{"formula": "CuInSe2 (I-42d, chalcopyrite)", "source": "experimental", "electron mass [m_e]": 0.08}